Values from experiment

[experimental] KAlGeO4 (P63, twinned crystal): unit cell = a = 18.41 Å, c = 8.59 Å
[experimental] LiMn0.333Ni0.333Co0.333O2 (R-3m, powder, layered alpha-NaFeO2 type): unit cell = a = 2.86 Å, c = 14.22 Å
[experimental] MnOOH (manganite (gamma), pseudo-orthorhombic cell, nonstandard setting B21/d): unit cell = b = 5.25 Å, c = 5.71 Å
[experimental] Pr2Fe14B (tetragonal): unit cell = a = 8.81 Å, c = 12.27 Å
[experimental] Mg1.8Fe0.4Ti0.8O4 (Fd-3m, polycrystal, spinel, slowly cooled from 1200 C): unit cell = a = 8.43 Å
[experimental] BaPbO3 (perovskite, cubic or pseudocubic perovskite cell): unit cell = a = 4.27 Å
[experimental] Mg (P63/mmc, hcp, 298 K): unit cell = a = 3.2 Å, c = 5.2 Å
[experimental] S (orthorhombic): unit cell = a = 10.5 Å, b = 12.95 Å
[experimental] Mg2Ga (~C22): unit cell = a = 7.85 Å, c = 6.94 Å
[experimental] TbCrO3 (orthorhombic): unit cell = c = 7.57 Å
[experimental] ScNi6Ge6 (P6/mmm): unit cell = a = 10.15 Å, c = 7.81 Å
[experimental] Ca(Y0.5Ta0.5)O3 (perovskite, monoclinic): unit cell = a = 4.03 Å, b = 4.02 Å, c = 4.03 Å